formula	Curie temperature (measured) [K]
TbNi1.01Al1.01	47
Fe3Ge (ε, hexagonal)	650
Fe0.911Co0.089	1120
EuFe2(As0.7P0.3)2 (Eu sublattice, coexisting with superconductivity, for Eu)	20
SmFe10Cr2 (I4/mmm, ThMn12 type)	565
Nd0.62Pb0.38MnO3 (distorted perovskite)	175
Fe	1040
NpNi2 (polycrystal, Laves phase)	32
GdN	60
HoMo6S8 (on cooling, superconductivity lost, zero field)	0.6
Nd0.5Sr0.5MnO3 (Imma, approximate, ferromagnetic only above charge-ordering transition)	250
Dy (transition from antiferromagnetic to ferromagnetic)	85
NdFe10.5V1.5N (I4/mmm, ThMn12 type)	784
Tb0.953Lu0.047	180
Co (β)	1390
Fe2F5(H2O)2 (inverse weberite, ferrimagnetic ordering, printed as TN)	49